Laboratory data

By experiment, one obtains for Si (diamond) a melting point of 1693 K. Measurements on P (white) yield a melting point of 317.4 K. By experiment, one obtains for CdS a melting point of 1748 K. By experiment, one obtains for TiO2 a melting point of 2185 K. Measurements on Hf (Im-3m, bcc) yield a melting point of 2528 K. Measurements on O2 (solid) yield a melting point of 54.4 K. By experiment, one obtains for H2 (solid, normal hydrogen, freezing temperature at 1 atm) a melting point of 14 K. By experiment, one obtains for Ge a melting point of 1210.6 K. By experiment, one obtains for GeCl4 a melting point of 223.65 K. By experiment, one obtains for PbI2 a melting point of 675.15 K. By experiment, one obtains for Sb2Te3 (rhombohedral) a melting point of 892 K. Measurements on MnCl2 yield a melting point of 923.15 K.